Experimental results

As measured, YB12 (cubic) is found to have a unit cell of a = 7.502 Å.
As measured, TiN (Fm-3m, film, fcc (kfz), CVD coating on steel) is found to have a unit cell of a = 4.233 Å.
Ni3C (hexagonal) was studied experimentally, and its unit cell equals a = 4.553 Å, c = 12.92 Å.
Ca6Al12Si18O60(H2O)33 (powder, cowlesite, orthorhombic cell, natural samples with minor K and Mg) was studied experimentally, and its unit cell equals a = 23.3 Å, b = 30.6 Å, c = 25 Å.
MoC (hexagonal) was studied experimentally, and its unit cell equals a = 2.901 Å.
CaNb2O6 (orthorhombic) was studied experimentally, and its unit cell equals a = 14.926 Å, b = 5.752 Å, c = 5.204 Å.
EuLuCuTe3 (Cmcm) was studied experimentally, and its unit cell equals a = 4.294 Å, b = 14.288 Å, c = 11.117 Å.
LiBrO2(H2O) was studied experimentally, and its unit cell equals a = 7.713 Å, b = 13.336 Å, c = 6.628 Å.
La2O2S (P-3m1, A-type rare earth oxide) was studied experimentally, and its unit cell equals a = 4.051 Å, c = 6.943 Å.
As measured, CuTeO3(H2O)2 (teineite) is found to have a unit cell of a = 6.63 Å, b = 9.61 Å, c = 7.43 Å.
As measured, LiLa(SO4)2 (powder, monoclinic, unique axis c) is found to have a unit cell of a = 13.79 Å, b = 7.124 Å, c = 6.758 Å.
As measured, Li4PbO4 (orthorhombic) is found to have a unit cell of a = 8.32 Å, b = 7.3 Å, c = 6.52 Å.
As measured, LiNi0.7Co0.3O2 (R-3m, layered rhombohedral, hexagonal axes) is found to have a unit cell of a = 2.86 Å, c = 14.15 Å.
Ag3Al (β', A13) was studied experimentally, and its unit cell equals a = 6.92 Å.
As measured, SrBi2Nb2O9 (ceramic, orthorhombic Aurivillius) is found to have a unit cell of a = 5.515 Å, b = 5.513 Å, c = 25.024 Å.
As measured, SmFe0.75Mo0.25O3 (orthorhombic) is found to have a unit cell of a = 5.4 Å, b = 5.622 Å, c = 7.767 Å.
Cu3(MoO4)2(OH)2 (lindgrenite) was studied experimentally, and its unit cell equals a = 5.613 Å, b = 14.03 Å, c = 5.405 Å.
BiMnO3 (powder, distorted perovskite, pseudotriclinic perovskite subcell, Z = 1, high-pressure synthesised, 300 K) was studied experimentally, and its unit cell equals a = 3.935 Å.
Ca3In2As4 (orthorhombic) was studied experimentally, and its unit cell equals a = 16.212 Å, b = 6.595 Å, c = 4.306 Å.
Ba0.85Ir4As12 (Im-3, filled skutterudite) was studied experimentally, and its unit cell equals a = 8.56 Å.
As measured, NdTiO2N (orthorhombic perovskite) is found to have a unit cell of a = 5.549 Å, b = 7.802 Å, c = 5.529 Å.
As measured, La4MgNi19 (polycrystal, 2H, coexists with 3R polytype) is found to have a unit cell of a = 5.034 Å, c = 32.229 Å.
Rb9Xe4O12Cl9 (I-4, body-centred tetragonal) was studied experimentally, and its unit cell equals a = 15.97 Å, c = 6.91 Å.
As measured, MgFe2O4 (Fd-3m, polycrystal, spinel, slowly cooled) is found to have a unit cell of a = 8.356 Å.